SiC | measured | thermal conductivity 170 W/(m K)
Pb (573 K) | measured | thermal conductivity 32 W/(m K)
Ba7.93Ga17.13Si28.72 (1.1e+21 carriers per cm³, 298 K) | measured | thermal conductivity 1.95 W/(m K)
Sn (body-centred tetragonal, 300 K) | measured | thermal conductivity 73 W/(m K)
LiAlO2 (ceramic, 773 K) | measured | thermal conductivity 2.4 W/(m K)
Al (average over an unstated temperature range, not a room-temperature value) | measured | thermal conductivity 276.29 W/(m K)
Cu6Ge2SnSe9 (B3) | measured | thermal conductivity 2.97 W/(m K)
WC (293 K) | measured | thermal conductivity 84.2 W/(m K)
Fe (Im-3m, 200 K) | measured | thermal conductivity 94 W/(m K)
Si (cubic) | measured | thermal conductivity 149 W/(m K)
Al2O3 (ceramic, 99.6% alumina) | measured | thermal conductivity 27 W/(m K)
W (473 K) | measured | thermal conductivity 152 W/(m K)
Mg | measured | thermal conductivity 171 W/(m K)
MnF2 (along a, 300 K) | measured | thermal conductivity 7.7 W/(m K)
Be (polycrystal, commercial sheet) | measured | thermal conductivity 179 W/(m K)
ZnGeP2 | measured | thermal conductivity 35 W/(m K)
Fe (commercially pure, at 60% of melting temperature) | measured | thermal conductivity 32.5 W/(m K)
Ni (293 K) | measured | thermal conductivity 85 W/(m K)
Pd (273 to 373 K) | measured | thermal conductivity 66.9 W/(m K)
Be (grade I-70A) | measured | thermal conductivity 194 W/(m K)
HfC (673 K) | measured | thermal conductivity 23 W/(m K)
Sn (I41/amd, β, 473 K) | measured | thermal conductivity 56.5 W/(m K)
LiYF4 (I41/a, along a, 298 K) | measured | thermal conductivity 5.2 W/(m K)
Sn (body-centred tetragonal, 298 K) | measured | thermal conductivity 66.8 W/(m K)
Ca0.1Zr0.9O1.9 (ceramic, 400 K) | measured | thermal conductivity 1.65 W/(m K)
In1.81Sn0.19O3 (film, bixbyite, 200 nm polycrystalline film, through thickness, sputtered in 0% O2, composition from target) | measured | thermal conductivity 5.9 W/(m K)
Sr3Y(BO3)3 (undoped host) | measured | thermal conductivity 1.4 W/(m K)
TiO2 (film, cross-plane, 0.060-1.246 um film on silicon) | measured | thermal conductivity 0.59 W/(m K)
Sr0.9La0.1TiO3 (ceramic, n-type, Bi2O3 added in synthesis, 600 K) | measured | thermal conductivity 1.929 W/(m K)
Th3(As0.9Sb0.1)4 | measured | thermal conductivity 4.3 W/(m K)
Cu0.686Zn0.314 (approximate, composition from weight percent, 273 K) | measured | thermal conductivity 110 W/(m K)
Al2O3 (R-3c, ceramic, corundum, sintered) | measured | thermal conductivity 19.7 W/(m K)